Measurements on Cu (polycrystal, tough-pitch copper, 99.92% Cu with 0.03% O, 293 K) yield a thermal conductivity of 391 W/(m K).
Measurements on (Sm0.75La0.25)2Zr2O7 (ceramic, pyrochlore, average over temperature) yield a thermal conductivity of 1.4 W/(m K).
By experiment, one obtains for ThO2 (ceramic, 673 K) a thermal conductivity of 5.8 W/(m K).
Measurements on Ti (973 K) yield a thermal conductivity of 21 W/(m K).
By experiment, one obtains for VB2 (P6/mmm, AlB2 type) a thermal conductivity of 42 W/(m K).
By experiment, one obtains for Si3N4 (ceramic, pressureless sintered, 298 K) a thermal conductivity of 28 W/(m K).
Measurements on Nb (bcc, 298 K) yield a thermal conductivity of 50 W/(m K).
Measurements on BeO (ceramic, typical value, 298 K) yield a thermal conductivity of 225 W/(m K).
By experiment, one obtains for MnCl2(H2O)4 (approximate, near the Neel temperature, liquid helium range) a thermal conductivity of 60 W/(m K).
By experiment, one obtains for H2O (P63/mmc, ice Ih, 153.15 K) a thermal conductivity of 4.2 W/(m K).
By experiment, one obtains for Se (along c, 80 K) a thermal conductivity of 13 W/(m K).
Measurements on ThB4 (2003 K) yield a thermal conductivity of 41 W/(m K).